## Ca2MgSi2O7 (P-421m, powder, åkermanite)
Experimental results
unit cell: a = 7.832 Å, c = 5.006 Å

## Nb5Si3 (P63/mcm, D8_8)
Experimental results
unit cell: a = 7.52 Å, c = 5.238 Å

## (NH4)2IrF6 (powder, hexagonal)
Experimental results
unit cell: a = 5.98 Å, c = 4.79 Å

## NaCN (orthorhombic, low-temperature phase, below 15.3 C)
Experimental results
unit cell: a = 4.77 Å, b = 5.56 Å, c = 3.7 Å

## VN (fcc, 298 K)
Experimental results
unit cell: a = 4.14 Å

## TmCu2Si2 (I4/mmm, powder, ThCr2Si2 type, 300 K)
Experimental results
unit cell: a = 3.925 Å, c = 9.992 Å

## Cu2HgSnSe4 (I-42m, stannite, 300 K)
Experimental results
unit cell: a = 5.827 Å, c = 11.415 Å

## Fe1.34Ti1.66O5 (pseudobrookite, 298 K)
Experimental results
unit cell: a = 9.8 Å, b = 10.011 Å, c = 3.741 Å

## C60 (film, fcc fullerene, approximate, from (111) peak, [111]-oriented epitaxial film on GaAs)
Experimental results
unit cell: a = 14.1 Å

## Pd3Te2 (orthorhombic, Rh3Te2 type)
Experimental results
unit cell: a = 7.9 Å, b = 12.687 Å, c = 3.858 Å

## BaTiO3 (Pm-3m, cubic perovskite, cubic phase, stable above 393 K)
Experimental results
unit cell: a = 4.012 Å

## Cd4GeSe6 (monoclinic)
Experimental results
unit cell: a = 12.81 Å

## Cu4Bi5S10 (cuprobismutite homologue N=1)
Experimental results
unit cell: a = 17.54 Å, b = 3.93 Å, c = 12.85 Å

## NiTi (B19' martensite)
Experimental results
unit cell: a = 2.889 Å, b = 4.12 Å, c = 4.622 Å

## CaMoO4 (I41/a, powder, scheelite, 1273 K)
Experimental results
unit cell: a = 5.295 Å, c = 11.687 Å

## ZrC (Fm-3m, cubic, NaCl-type)
Experimental results
unit cell: a = 4.685 Å

## (NH4)2SnBr6 (Fm-3m, K2PtCl6 type)
Experimental results
unit cell: a = 10.57 Å

## PSBr3 (Pa-3, D1_1 type)
Experimental results
unit cell: a = 11.05 Å

## (NH4)2MnCl4(H2O)2 (P42/mnm, K2CuCl4(H2O)2 type, tetragonal)
Experimental results
unit cell: a = 7.529 Å

## LiAlH4
Experimental results
unit cell: a = 4.82 Å, b = 7.81 Å

## H2O (P63/mmc, ice Ih, second of two crystals)
Experimental results
unit cell: a = 4.506 Å, c = 7.346 Å

## GdN (Fm-3m, NaCl type)
Experimental results
unit cell: a = 4.99 Å

## Mg5(PO4)2(CO3)(OH)2(H2O)4.5 (kovdorskite)
Experimental results
unit cell: a = 4.74 Å, b = 12.9 Å, c = 10.35 Å

## Rb2SnI6 (Fm-3m, K2PtCl6 type)
Experimental results
unit cell: a = 11.6 Å

## CeCo7.84Mn4.16 (I4/mmm, ThMn12 type, approximate composition, Mn-poor limit)
Experimental results
unit cell: a = 8.47 Å, c = 4.73 Å

## RbFeF4 (P4/mbm, phase II, 440 K)
Experimental results
unit cell: a = 5.383 Å, c = 6.41 Å

## Pb46Bi54S127 (cannizzarite)
Experimental results
unit cell: a = 189.8 Å, b = 4.09 Å, c = 74.06 Å

## TbCo4B (P6/mmm, CeCo4B type, 298 K)
Experimental results
unit cell: a = 5.037 Å

## Na2Al2Si3O10(H2O)2 (natrolite, 298 K)
Experimental results
unit cell: a = 18.43 Å, b = 18.71 Å

## CsFeS2
Experimental results
unit cell: a = 7.126 Å, b = 11.945 Å, c = 5.42 Å

## Pb2Sb2S5 (orthorhombic)
Experimental results
unit cell: b = 19.783 Å

## Pb8.04Fe1.96Sb12.13S28 (jamesonite, monoclinic solid solution)
Experimental results
unit cell: a = 15.75 Å, b = 19.17 Å, c = 3.98 Å